Measured properties

| formula | work function [eV], experimental |
|---|---|
| Li (Im-3m, film, (100) face, bcc, deposited on W(100), face not verified) | 3.1 |
| V2O3 (average for clean surface) | 4.9 |
| Co3O4 (Fd-3m, spinel) | 4.9 |
| Ta (apparent Richardson value, uncorrected for temperature dependence) | 4.1 |
| Sn | 4.3 |
| SrRuO3 (film, fully oxidised Ru4+ surface) | 5 |
| W ((112) face, Richardson value, A = 120 A/cm2/K2) | 4.7 |
| Si ((111) face, p-type, 7x7 reconstructed, low temperature, flat band) | 5.4 |
| Au (Fm-3m, (111) face, fcc) | 5.3 |
| Mo (mean of several measurements) | 4.3 |
| Ni (film, ultra-high vacuum) | 5.2 |
| Ni (average of reported values) | 5 |
| C (monolayer, graphene) | 4.5 |
| CeB6 | 3 |
| W (polycrystal, recommended value, well-aged polycrystal, 300 K) | 4.5 |
| Mo ((111) face, bcc) | 4.7 |
| HfO2 (effective work function, 1900 K) | 3.6 |
| Cu ((111) face) | 4.8 |
| Ca24Al28O64 (I-43d, 2.3e+21 carriers per cm³, C12A7:e- electride, cubic) | 2.4 |
| Ta (Im-3m, (110) face, bcc) | 4.7 |
| Ta ((111) face, bcc) | 4 |
| CuO (tenorite) | 5.3 |
| Mo ((001) face, bcc) | 4.4 |
| Cu (film, polycrystalline film) | 4.7 |
| ZrSi2 | 4.1 |
| NbC (cubic face-centered, effective work function, 1800 K) | 3.9 |
| Tb (polycrystal) | 3.1 |
| Ag (approximate, surface state affects value) | 4.7 |
| Cr (mean of several measurements) | 4.5 |
| Ti | 4.3 |
| Sc | 3.6 |
| Ag ((111) face) | 4.8 |